By experiment, one obtains for CdAl4O7 a monoclinic angle β of 105.98 °.
Measurements on Th(NO3)4(HNO3)2(H2O)3 (monoclinic) yield a monoclinic angle β of 88.5 °.